Laboratory data

MgO (polycrystal) by measurement -> Young's modulus 307 GPa
Ni (film, electroplated microspecimen) by measurement -> Young's modulus 205 GPa
Au (commercially pure) by measurement -> Young's modulus 71 GPa
Cu (polycrystal, rolled oxygen-free copper foil) by measurement -> Young's modulus 118 GPa
Mg (polycrystal, annealed, commercial purity) by measurement -> Young's modulus 44.816 GPa
AlN (hexagonal) by measurement -> Young's modulus 318 GPa
Ni by measurement -> Young's modulus 215 GPa
Al (approximate value) by measurement -> Young's modulus 70 GPa
Sr(NO3)2 (Hill average of single-crystal elastic constants, 293 K) by measurement -> Young's modulus 30.9 GPa
Zn by measurement -> Young's modulus 92.6 GPa
U (293 K) by measurement -> Young's modulus 190 GPa
Al (maximum over crystal directions, 298 K) by measurement -> Young's modulus 76.1 GPa
Mo3Si by measurement -> Young's modulus 304.11 GPa
SiC (1003 K) by measurement -> Young's modulus 373 GPa
Re (hexagonal, 773 K) by measurement -> Young's modulus 379 GPa
V2AlC by measurement -> Young's modulus 235 GPa